Experimental results

BN (hexagonal) by measurement -> unit cell a = 2.5 Å, c = 6.7 Å